Reported measurements

composition	core-level binding energy (measured) [eV]
Bi (5d3/2, for Bi)	27
InP ((111) face, 2p, air-exposed surface, 85° take-off angle, for P)	129
NiAl2O4 (2p3/2, C 1s at 284.6 eV, for Ni)	855.2
MnI2 (2p3/2, for Mn)	641.9
AlF3 (η (pyrochlore), Al 2p, main component, charge reference C 1s 285 eV, for Al)	77.6
MoS2 (film, 2p3/2, on epitaxial graphene/SiC, for S)	162.5
BaHf0.5Ti0.5O3 (amorphous, film, 2p1/2, for Ti)	464.4
MgFe2O4 (Fd-3m, powder, spinel, Mg 1s, whole peak, nanocrystalline powder, for Mg)	1306.1
Ni (3s1/2, for Ni)	112
AlN (Al 2p, for Al)	74.6
Sm (5s, for Sm)	39
C2F (graphite fluoride (C2F)n, 1s, for F)	689.3